Experimental results

composition & method & unit cell \\
\hline
W2N (β, fcc, L'1 (interstitial A1)) & experiment & a = 4.118 Å \\
Li2Mg(NH)2 (Fm-3m, γ, face-centred cubic, high-temperature phase, above 500 C) & experiment & a = 5.099 Å \\
FeAs (orthorhombic, pseudo-hexagonal NiAs) & experiment & a = 3.366 Å, b = 6.016 Å, c = 5.428 Å \\
LuAlZn9O12 (R-3m, (1,9)-type) & experiment & a = 3.279 Å, c = 87.36 Å \\